Reported measurements

Experiments find that Ge (acceptor, for In, 298 K) has a defect level above the valence band of 0.011 eV. Experiment gives Ge (acceptor, one of two levels, for Cu) a defect level above the valence band of 0.33 eV. Experiments find that InP (donor, V4+/V3+, p-type InP, for V) has a defect level above the valence band of 0.21 eV. Experiment gives GaAs (acceptor, approximate, for Zn) a defect level above the valence band of 0.03 eV.